Values from experiment

- Zr0.804Ca0.196O1.804 (Fm-3m, powder, fluorite, 19.6 mol% CaO): unit cell (lab-measured) a = 5.13 Å
- Zr (P63/mmc, hcp): unit cell (lab-measured) a = 3.22 Å, c = 5.12 Å
- ScNiB4 (298 K): unit cell (lab-measured) c = 3.27 Å
- Sb5O7I (P6/m, 2HC, high-temperature phase, above the transition): unit cell (lab-measured) a = 6.77 Å, c = 12.8 Å
- CsRb0.5Ti1.5F6 (Fd-3m, RbNiCrF6 type): unit cell (lab-measured) a = 10.81 Å
- RbGaSnS4 (α, cubic): unit cell (lab-measured) a = 13.17 Å
- LiAlSi2O6(H2O) (bikitaite): unit cell (lab-measured) a = 8.61 Å, b = 4.96 Å, c = 7.61 Å
- Ti0.27Ni0.73 (γ'' 21-layer, metastable phase, hexagonal axes): unit cell (lab-measured) a = 2.55 Å, c = 43.65 Å
- Ca4In2N (tetragonal): unit cell (lab-measured) a = 4.92 Å
- CaHPO4 (monetite): unit cell (lab-measured) a = 6.9 Å, b = 7 Å, c = 6.65 Å
- Li2ZnGeS4 (α, orthorhombic): unit cell (lab-measured) a = 13.07 Å, b = 7.84 Å, c = 6.22 Å
- Cu2MnSiS4 (orthorhombic): unit cell (lab-measured) c = 6.19 Å
- Al2CrS4 (Fd-3m, spinel structure): unit cell (lab-measured) a = 9.9 Å
- Sr2Bi2O5 (powder): unit cell (lab-measured) a = 14.29 Å, b = 6.17 Å, c = 7.65 Å
- Co3C (cementite type): unit cell (lab-measured) a = 4.53 Å, b = 5.09 Å, c = 6.74 Å
- Co2GeO4 (Fd-3m, spinel): unit cell (lab-measured) a = 8.32 Å
- CuTe2Cl (monoclinic): unit cell (lab-measured) a = 8.21 Å, b = 4.93 Å, c = 15.28 Å
- Gd6Cu8Ge8 (Gd6Cu8Ge8 type): unit cell (lab-measured) a = 14 Å, b = 6.66 Å, c = 4.22 Å
- SrCO3 (strontianite): unit cell (lab-measured) a = 5.11 Å, b = 8.42 Å, c = 6.03 Å
- (NH4)2CdNi(NO2)6 (J2_1 or related structure): unit cell (lab-measured) a = 10.41 Å
- U2N3 (β, hexagonal): unit cell (lab-measured) a = 3.7 Å, c = 5.83 Å
- ZrNi2 (Fd-3m, MgCu2 type (C15)): unit cell (lab-measured) a = 6.92 Å
- NaSi7O13(OH)3(H2O)4 (magadiite, natural): unit cell (lab-measured) a = 7.25 Å, b = 7.25 Å, c = 15.69 Å
- (PbS)1.14(NbS2)2 (monoclinic misfit layer, PbS sublattice): unit cell (lab-measured) a = 5.84 Å, b = 5.79 Å, c = 36.04 Å
- CuTlSe2 (I-42d, chalcopyrite, 300 K): unit cell (lab-measured) a = 5.83 Å
- NaF (calculated from density assuming 4 formula units per cubic cell, Avogadro number 6.2e23): unit cell (lab-measured) a = 4.6 Å
- KH2AsO4 (298 K): unit cell (lab-measured) c = 7.16 Å
- EuHo2S4 (CaFe2O4 type): unit cell (lab-measured) a = 11.86 Å
- C60O (fcc, high-temperature phase, above 278 K): unit cell (lab-measured) a = 14.19 Å
- Y0.9Ba2.1Cu3O6 (P4/mmm, tetragonal): unit cell (lab-measured) a = 3.87 Å, c = 11.74 Å
- Ge0.5Cu0.5As0.5Se1.5 (polycrystal, tetragonal): unit cell (lab-measured) a = 3.94 Å, c = 5.48 Å
- CuAlSe2 (I-42d, chalcopyrite): unit cell (lab-measured) a = 5.61 Å, c = 10.9 Å